composition	Curie temperature (experimental) [K]
EuO	71.5
Rb2CuF4	6.05